Reported measurements

composition, source, band gap [eV]
"GaAs (F-43m, sphalerite, direct, 300 K)", experimental, 1.4
GaAs (600 K), experimental, 1.3
GaAs (p-type electrode), experimental, 1.4
"Te (γ-Se type, 298 K)", experimental, 0.3
"AgInTe2 (I-42d, chalcopyrite)", experimental, 1.0
SrTiO3, experimental, 3.2
"Ag2S (α, monoclinic)", experimental, 1.0
"CuGaSe2 (chalcopyrite, direct)", experimental, 1.7